[experimental] InP (at 413.3 nm, calculated from measured dielectric function): reflectance = 42.7 %